As measured, TeO2 (paratellurite, slow shear wave, along [110]) is found to have a transverse speed of sound of 0.62 km/s.

As measured, Nd is found to have a transverse speed of sound of 1.6 km/s.

As measured, La2CuO4 (orthorhombic, average derived from single-crystal elastic constants) is found to have a transverse speed of sound of 3.2 km/s.

ZnS (α, along [001]) was studied experimentally, and its transverse speed of sound equals 2.6 km/s.

As measured, Mo (quasi-isotropic, 298 K) is found to have a transverse speed of sound of 3.5 km/s.

As measured, KAl3Si3O10(OH)2 (muscovite, displacement along [001], along [100]) is found to have a transverse speed of sound of 2.2 km/s.

As measured, Fe3Si (polarised along [1-10], along [110], 293 K) is found to have a transverse speed of sound of 2.3 km/s.

Co (hexagonal, along c, 293 K) was studied experimentally, and its transverse speed of sound equals 2.9 km/s.

KH2PO4 (tetragonal, along [100], 293 K) was studied experimentally, and its transverse speed of sound equals 2.4 km/s.

As measured, Al2O3 (R-3c, fast shear wave, along [11-20]) is found to have a transverse speed of sound of 6.7 km/s.

Fe (α, along [111], 293 K) was studied experimentally, and its transverse speed of sound equals 3 km/s.

ZnSe (cubic, along [100], 298 K) was studied experimentally, and its transverse speed of sound equals 2.7 km/s.

Na0.52WO3 (cubic, Hill average from measured single-crystal constants, 521 K) was studied experimentally, and its transverse speed of sound equals 4.2 km/s.

As measured, CdSe (hexagonal, along c, 293 K) is found to have a transverse speed of sound of 1.5 km/s.

MgSiO3 (Pbca, orthoenstatite, Voigt-Reuss-Hill average, 298 K) was studied experimentally, and its transverse speed of sound equals 5 km/s.